Measured properties

Measurements on Pb2SO4F2 (C2/c, grandreefite, calculated from X-ray cell) yield a density of 6.96 g/cm³.
By experiment, one obtains for As2O3 (P21/c, claudetite) a density of 4.151 g/cm³.